Values from experiment

Experiments find that Sr3Se(GeOSe3) (orthorhombic) has a band gap of 3.52 eV.
Experiment gives Mn3Ge2S7(NH3)4 (orthorhombic, approximate) a band gap of 2.65 eV.
Experiment gives Ga2Te3 (optical reflection, 273 K) a band gap of 1.22 eV.
Experiments find that CuAlSe2 (chalcopyrite, direct, 298 K) has a band gap of 2.67 eV.
Experiments find that ZnO (P63mc, wurtzite, low temperature, literature value used for 10 K luminescence) has a band gap of 3.44 eV.
Experiments find that Si (empty clathrate Si136, approximate value) has a band gap of 2.0 eV.
Experiment gives GaN (extrapolated to 0 K, 0 K) a band gap of 3.51 eV.
Experiment gives Zn2SiO4 (host lattice of Mn-doped phosphor) a band gap of 5.5 eV.
Experiments find that In0.51Al0.49P (indirect, lattice-matched to GaAs) has a band gap of 2.2 eV.
Experiment gives MgO (300 K) a band gap of 7.4 eV.
Experiment gives Fe2O3 (α, hematite) a band gap of 2.2 eV.
Experiment gives CuGaS2 (I-42d, direct, A transition, E parallel c, stoichiometric yellow crystal, reflection, 110 K) a band gap of 2.46 eV.
Experiments find that Si (amorphous, film, hydrogenated a-Si:H, approximate) has a band gap of 1.7 eV.
Experiment gives Yb2O3 (cubic) a band gap of 4.9 eV.
Experiment gives SiC (P63mc, 2H, indirect, optical absorption and luminescence, 2 to 8 K) a band gap of 3.33 eV.
Experiment gives Cd0.95Mn0.05Se (approximate, n-type) a band gap of 1.9 eV.
Experiments find that C (Fd-3m, diamond, indirect, 298 K) has a band gap of 5.41 eV.
Experiment gives Cu2ZnSiS4 (β, approximate value) a band gap of 3.2 eV.
Experiments find that CuInS2 (I-42d, film, chalcopyrite, Cu/In ratio 0.99, p-type) has a band gap of 1.53 eV.
Experiments find that PbTe (77 K) has a band gap of 0.21 eV.
Experiments find that CdSe (P63mc, wurtzite, low temperature, from exciton series limit, exciton magneto-absorption) has a band gap of 1.84 eV.
Experiments find that Fe2O3 (n-type electrode) has a band gap of 2.2 eV.
Experiment gives Cu2GeSe3 (thermal gap) a band gap of 0.8 eV.
Experiment gives CdS (direct, 0 K) a band gap of 2.58 eV.